Measured properties

PbO2 (α, orthorhombic) | measured | unit cell a = 4.977 Å, b = 5.948 Å, c = 5.444 Å
CoFe2O4 (spinel) | measured | unit cell a = 8.39 Å
Sr2FeO3.20F0.80 (I4/mmm, K2NiF4 type) | measured | unit cell a = 3.844 Å, c = 13.064 Å
Al65Cu20Fe8Cr7 (decagonal quasicrystal, period along tenfold axis, rounded, along c) | measured | unit cell c = 12 Å